Laboratory data

| compound | unit cell, experimental |
|---|---|
| Pb9Sb8S21 (semseyite) | a = 13.48 Å, b = 11.87 Å, c = 24.48 Å |
| BiO (R3m) | a = 3.88 Å, c = 9.71 Å |
| RbFeS2 (powder, 298 K) | a = 7.234 Å, b = 11.739 Å, c = 5.441 Å |
| Ga4Pr9 (I4/m, Ga4Sm9 type) | a = 12.008 Å, c = 5.182 Å |
| GdCo3H4.6 | a = 5.314 Å, c = 27.14 Å |
| Rb0.29WO3 (powder, hexagonal tungsten bronze) | a = 7.38 Å, c = 7.56 Å |
| NaNO3 (R-3c, nitratine) | a = 5.072 Å |
| Ba3MnNb2O9 (ceramic, perovskite, pseudocubic) | a = 4.113 Å |